NaF (analysis without long-range electrostatic interactions, for F) by measurement -> vacancy migration energy 1.5 eV
Ag (for Ag) by measurement -> vacancy migration energy 0.66 eV
CoO (cation vacancy, activation enthalpy, high-temperature equilibrium data, for Co) by measurement -> vacancy migration energy 1.4 eV
Ni3Al (for Ni) by measurement -> vacancy migration energy 1.2 eV
Pt (single vacancy) by measurement -> vacancy migration energy 1.4 eV
NaCl (for Na) by measurement -> vacancy migration energy 0.72 eV
Si (higher of two values, depending on vacancy charge state (Fermi level), 80 to 100 K) by measurement -> vacancy migration energy 0.33 eV
Ba0.5Sr0.5Co0.8Fe0.2O3 (perovskite, oxygen-deficient (3-delta), activation energy of oxygen vacancy diffusion, for O) by measurement -> vacancy migration energy 0.5 eV
ZnS (from disappearance of V_Zn- spectrum, tentatively assigned to vacancy migration, for Zn) by measurement -> vacancy migration energy 1 eV
Ce0.95Y0.1O2.05 (fluorite, from oxygen-vacancy mobility, doped with Y2O3, for O) by measurement -> vacancy migration energy 0.87 eV
PbCl2 (for Cl) by measurement -> vacancy migration energy 0.38 eV
W (assignment to single vacancy uncertain) by measurement -> vacancy migration energy 1.9 eV
BaF2 (for F) by measurement -> vacancy migration energy 0.58 eV
Th0.925Y0.15O2.075 (fluorite, from oxygen-vacancy mobility, doped with Y2O3, for O) by measurement -> vacancy migration energy 1 eV
NaCl (doped material, for Cl) by measurement -> vacancy migration energy 0.86 eV
Cd (P63/mmc, hcp) by measurement -> vacancy migration energy 0.4 eV
NaCl (doped crystals, extrinsic range, for Na) by measurement -> vacancy migration energy 0.74 eV
KBr (anion vacancy, analysed with dislocation model, for Br) by measurement -> vacancy migration energy 1.1 eV
NaCl (positive ion vacancy, extrinsic region, for Na) by measurement -> vacancy migration energy 0.77 eV
Pt (monovacancy) by measurement -> vacancy migration energy 1.4 eV
NaI (for I) by measurement -> vacancy migration energy 0.75 eV
Al (Fm-3m, fcc) by measurement -> vacancy migration energy 0.61 eV
Al (monovacancy) by measurement -> vacancy migration energy 0.58 eV
Si (doubly negatively charged vacancy, heavily doped n-type, for Si) by measurement -> vacancy migration energy 0.18 eV